KH2PO4 (at 546 nm, paraelectric, point group -42m, along c) was studied experimentally, and its refractive index equals 1.47.
HfTiO4 (film, at 550 nm, orthorhombic, annealed, XPS Hf:Ti 0.38:0.62) was studied experimentally, and its refractive index equals 2.2.
As measured, Na2SO3 (at 589 nm) is found to have a refractive index of 1.5.
As measured, Ge40S60 (amorphous, at 5000 nm) is found to have a refractive index of 2.3.
As measured, KBr (film, at 25000 nm) is found to have a refractive index of 1.46.
Ta2O5 (at 488 nm) was studied experimentally, and its refractive index equals 2.27.
Al2Si2O5(OH)4 (at 589 nm, kaolinite, least principal value) was studied experimentally, and its refractive index equals 1.558.
MgF2 (P42/mnm, at 404.66 nm, sellaite, along c, 292.65 K) was studied experimentally, and its refractive index equals 1.3957.